compound	refractive index (experimental)
GdF3 (film, at 550 nm)	1.59